Laboratory data

Pb3O4 (at 589 nm, minium, along c) by measurement -> refractive index 2.41
Ca3Ge(SO4)2(OH)6(H2O)3 (P-62c, at 589 nm, schaurteite, along c) by measurement -> refractive index 1.581
ZnS (polycrystal, at 587.6 nm, hot-pressed, Irtran 2) by measurement -> refractive index 2.37
LiF (at 1800 nm, 298 K) by measurement -> refractive index 1.3806